Experimental results

InSb (at 826.6 nm, derived from measured optical constants) | experimental | reflectance 40.6 %
NiSbS (ullmannite, white light, natural mineral, mean value) | experimental | reflectance 47.5 %
Ni3S2 (at 546 nm, heazlewoodite) | experimental | reflectance 52.5 %
Na (at 10000 nm, calculated from measured n and K) | experimental | reflectance 98.7 %